Values from experiment

## Pd2As (P2/m, at 580 nm, palladoarsenide, R1, polished section)
Measured results
reflectance: 53.9 %

## ZnS (P63mc, at 580 nm, wurtzite)
Measured results
reflectance: 16.3 %

## Ta (at 12000 nm)
Measured results
reflectance: 95 %

## MoS2 (at 640 nm, molybdenite, R1, lower of two polarisations)
Measured results
reflectance: 20 %

## Ag (film, at 10000 nm)
Measured results
reflectance: 99.1 %

## Sn (at 589 nm, computed from measured optical constants)
Measured results
reflectance: 82 %

## FeTiO3 (R-3, at 589 nm, ilmenite, natural mineral, along c)
Measured results
reflectance: 16.4 %

## Fe2O3 (at 546 nm, maghemite (γ))
Measured results
reflectance: 24.4 %

## Ni2FeAs2 (at 700 nm, oregonite)
Measured results
reflectance: 57.2 %

## InAs (at 826.6 nm)
Measured results
reflectance: 33.7 %

## Ge (amorphous, at 10600 nm, mainly polished surfaces, 298 K)
Measured results
reflectance: 34 %

## Ag3Sb (dyscrasite, white light (3050 K source), relative to pyrite 54.5%, mean over orientations, 298 K)
Measured results
reflectance: 63.2 %

## Pb2Mn2Si2O9 (Pbcn, at 640 nm, kentrolite, R1, minimum reflectance direction)
Measured results
reflectance: 12.5 %

## Au (at 450 nm)
Measured results
reflectance: 43.4 %

## Ir (at 3060 nm)
Measured results
reflectance: 91.4 %

## CuFe2S3 (cubanite, white light (3050 K source), relative to pyrite 54.5%, mean over orientations, 298 K)
Measured results
reflectance: 41.2 %

## Rh (film, at 220 nm, about 18° incidence, 30 nm thick evaporated film, 298 K)
Measured results
reflectance: 48.2 %

## AgFe2S3 (Cmce, at 700 nm, sternbergite, R1, lower reflectance of anisotropic section)
Measured results
reflectance: 35.2 %

## Cu2FeSnS4 (stannite, visible light)
Measured results
reflectance: 28 %

## FeTiO3 (at 589 nm, ilmenite, natural mineral, along c)
Measured results
reflectance: 17.4 %

## Ni (at 7000 nm, polished surface)
Measured results
reflectance: 96 %

## Cu (at 488 nm)
Measured results
reflectance: 58 %

## PbTe3Cl2 (at 640 nm, radhakrishnaite, R1, lower of the two polarised values)
Measured results
reflectance: 33 %

## Si (at 413 nm)
Measured results
reflectance: 46.1 %